Pt2FeNi (P4/mmm, ferronickelplatinum) by measurement -> unit cell a = 3.871 Å, c = 3.635 Å
Hg5Ga2Se8 (cubic) by measurement -> unit cell a = 11.688 Å
FeAsS (E0_7 type) by measurement -> unit cell a = 9.5 Å, b = 5.7 Å, c = 6.4 Å
Sr9In(PO4)7 (monoclinic, low-temperature modification) by measurement -> unit cell a = 14.546 Å, b = 10.663 Å, c = 18.372 Å
O (monoclinic) by measurement -> unit cell a = 5.4 Å
FeSi (P213, FeSi type) by measurement -> unit cell a = 4.49 Å
K2Zr7Cl18 (R-3, rhombohedral) by measurement -> unit cell a = 9.499 Å, c = 25.88 Å
BaC2 (tI6) by measurement -> unit cell a = 4.41 Å